Values from experiment

GeO2 (P42/mnm, C4 (rutile) type) was studied experimentally, and its unit cell equals a = 4.4 Å, c = 2.87 Å.
As measured, Zr0.92Y0.08O1.96 (P42/nmc, tetragonal, along a, 298 K) is found to have a unit cell of a = 3.61 Å.
As measured, Ca12Al14O33 (cubic, anhydrous) is found to have a unit cell of a = 11.977 Å.
As measured, H2O (P41212, ice III, metastable at atmospheric pressure, 110 K) is found to have a unit cell of a = 6.73 Å, c = 6.83 Å.
Cd13K (cF112) was studied experimentally, and its unit cell equals a = 13.81 Å.
MgCrO4(H2O)5 was studied experimentally, and its unit cell equals a = 6.418 Å, b = 10.787 Å, c = 6.159 Å.
Cs2PtBr6 (Fm-3m, K2PtCl6 type) was studied experimentally, and its unit cell equals a = 10.67 Å.
As measured, VSe (P63/mmc, B8_1) is found to have a unit cell of a = 3.66 Å, c = 5.988 Å.
Co2MnSi was studied experimentally, and its unit cell equals a = 5.654 Å.
Pb14Sb30O5S54 (scainiite, monoclinic) was studied experimentally, and its unit cell equals c = 24.311 Å.
H3PO4 (monoclinic, 298 K) was studied experimentally, and its unit cell equals c = 11.65 Å.
Hf6Ni16Si7 (Fm-3m, Th6Mn23 type (G phase)) was studied experimentally, and its unit cell equals a = 11.39 Å.
As measured, Mn (Fm-3m, γ, fcc, 1373 K) is found to have a unit cell of a = 3.862 Å.
IrAs2 was studied experimentally, and its unit cell equals a = 6.055 Å, b = 6.072 Å, c = 6.159 Å.
As measured, Cu3Pt (Pm-3m, ordered Cu3Au type) is found to have a unit cell of a = 3.682 Å.
As measured, Hg3Se2Br2 (orthorhombic) is found to have a unit cell of b = 9.74 Å.
As measured, Fe2NiO4 (spinel) is found to have a unit cell of a = 8.357 Å.
As measured, TmRh3B2 (ErIr3B2 type) is found to have a unit cell of a = 5.357 Å, b = 9.285 Å, c = 3.091 Å.
As measured, CdBr2 (CdCl2 type) is found to have a unit cell of a = 3.95 Å.
SrTl (Pm-3m, CsCl type) was studied experimentally, and its unit cell equals a = 4.024 Å.
NaNO2 (orthorhombic, class mm) was studied experimentally, and its unit cell equals a = 5.39 Å, b = 5.578 Å, c = 3.57 Å.
KMgY(PO4)2 (I41/amd, powder, xenotime-type) was studied experimentally, and its unit cell equals a = 6.886 Å, c = 6.025 Å.
As measured, Li3N (hexagonal) is found to have a unit cell of a = 3.665 Å, c = 3.89 Å.
Nb5As3 (Hf5As3 type) was studied experimentally, and its unit cell equals a = 26.07 Å, b = 3.52 Å, c = 11.787 Å.